Experimental results

compound, source, breakdown field [MV/cm]
SiO2, experimental, 6
"SiC (3C, 298 K)", experimental, 1.4
"Gd2O3 (film, at 5 mA/cm2, grown at high temperature on n-GaN, defective single crystal)", experimental, 0.1
"Al2O3 (amorphous, film, plasma ALD at room temperature, largely amorphous, about 8 at.% C and 3 at.% N impurities)", experimental, 7.5
"C (Fd-3m, diamond, 298 K)", experimental, 5.5
"SiO0.71N0.82 (amorphous, film)", experimental, 10
"BaTiO3 (dc, 273 K)", experimental, 0.04
"SiO2 (amorphous, film, 3.0 nm film, 172 nm UV photo-oxidized)", experimental, 18